## Sr2CrO4 (mean of 4 in distorted tetrahedron, for Cr-O)
Measured results
bond length: 1.82 Å

## NaNH4SO4(H2O)2 (P212121, lecontite, phase I, Na-O(5), for Na-O, 298 K)
Measured results
bond length: 2.404 Å